Researchers measured CoPt (P4/mmm, CuAuI type, atomically ordered, for Co) and found that its ordered moment is 1.6 μB. Researchers measured YVO3 (C-type phase between 77 and 116 K, noncollinear, for V) and found that its ordered moment is 1 μB. When PrCu2Si2 (for Pr) is measured, the ordered moment is 2.5 μB. Researchers measured CoBr2 (CdI2 type, for Co) and found that its ordered moment is 2.8 μB. When TmMnO3 (hexagonal YMnO3 type, approximate, for Mn) is measured, the ordered moment is 3.8 μB. Researchers measured Er (P63/mmc, hcp, conical spiral, basal-plane component, for Er, in the basal plane) and found that its ordered moment is 4.3 μB. When Cr (Im-3m, bcc, maximum of the spin-density wave, bulk, for Cr) is measured, the ordered moment is 0.59 μB. Researchers measured Cr (Im-3m, bcc, approximate value, for Cr) and found that its ordered moment is 0.4 μB. When Y2Fe14B (P42/mnm, 8j2 site, for Fe, 4.2 K) is measured, the ordered moment is 2.4 μB. Researchers measured Ho (for Ho, 4.2 K) and found that its ordered moment is 9.9 μB. When HoCrO3 (canted structure, for Ho) is measured, the ordered moment is 7.8 μB. Researchers measured Fe3Al (lower-moment Fe site, for Fe) and found that its ordered moment is 1.5 μB.